Experimental results

formula & method & unit cell \\
\hline
PbSO3 (scotlandite, monoclinic, alternative cell setting) & experiment & a = 6.72 Å, b = 5.34 Å, c = 4.51 Å \\
SrB2O4 (IV (cubic)) & experiment & a = 9.222 Å \\
K2S (Fm-3m, CaF2 type) & experiment & a = 7.4 Å \\
CeCu2Si2 (I4/mmm, ThCr2Si2 type, 298 K) & experiment & a = 4.094 Å, c = 9.93 Å \\
Ca3Al2Si3O12 (Ia-3d, garnet, 298 K) & experiment & a = 11.851 Å \\
Al6Ru (orthorhombic) & experiment & a = 6.556 Å, b = 7.488 Å, c = 8.96 Å \\
CrCl3(H2O)6 (trans-[CrCl2(H2O)4]Cl·2H2O isomer) & experiment & c = 11.64 Å \\
NiSO4(H2O)6 (retgersite) & experiment & a = 6.79 Å, c = 18.286 Å \\
BaUO3 (perovskite type, pseudocubic cell) & experiment & a = 4.387 Å \\
LaBGeO5 (P31, stillwellite type) & experiment & a = 7.02 Å, c = 6.879 Å \\
Y2Fe17 (P63/mmc, Th2Ni17 type) & experiment & a = 8.466 Å, c = 8.3 Å \\
Bi4Ti3O12 (Aurivillius, Fmmm) & experiment & a = 5.403 Å, b = 5.441 Å, c = 32.793 Å \\
Sr(Zn0.5Re0.5)O3 (tetragonal) & experiment & a = 7.89 Å, c = 8.01 Å \\
Sr4Er6(SiO4)6(OH)2 (P63/m, apatite) & experiment & a = 9.42 Å, c = 6.83 Å \\
CsAgO (I-4, tetragonal, KAgO type) & experiment & a = 10.2 Å, c = 6.17 Å \\
Bi1.85Pb0.15Ca2.2Sr1.8Cu3O10 (powder, Bi-2223, orthorhombic, nominal composition, oxygen content 10+delta) & experiment & a = 5.41 Å, b = 5.413 Å, c = 37.07 Å \\
AgCNO (R-3, trigonal) & experiment & a = 15.427 Å, c = 5.726 Å \\
V0.6Nb0.4C & experiment & a = 4.286 Å \\
EuCrO3 (perovskite) & experiment & a = 3.803 Å \\
Th (Fm-3m, powder, fcc, 298 K) & experiment & a = 5.085 Å \\
Ba3Te(Zn2Ge)Ge2O14 (trigonal) & experiment & a = 8.616 Å, c = 5.198 Å \\
NbN (powder, ε (NbN I), hexagonal) & experiment & a = 2.952 Å, c = 11.25 Å \\
URe2 (hexagonal, form stable above 180 C) & experiment & a = 5.433 Å, c = 8.561 Å \\
ZnY6Si2S14 (hexagonal) & experiment & a = 9.8 Å \\